Experimental results

In the laboratory, Ca shows a heat of fusion of 8.5 kJ/mol.
According to lab measurements, Si (Fd-3m, diamond) has a heat of fusion of 51 kJ/mol.
According to lab measurements, Mo has a heat of fusion of 39 kJ/mol.
According to lab measurements, Zn has a heat of fusion of 7.4 kJ/mol.
In the laboratory, K2SO4 shows a heat of fusion of 37 kJ/mol.
In the laboratory, PF5 shows a heat of fusion of 11 kJ/mol.
In the laboratory, CaO shows a heat of fusion of 79 kJ/mol.
According to lab measurements, Rh has a heat of fusion of 27 kJ/mol.